Experimental results

Experiment gives Cr2N (hexagonal) a unit cell of a = 4.76 Å, c = 4.438 Å.
Experiment gives ZrMo1.5Ge0.5 (P63/mmc, MgZn2 type) a unit cell of a = 5.4 Å, c = 8.75 Å.